CoSi2 (film, cosputtered alloy film) | measured | resistivity 25 μΩ cm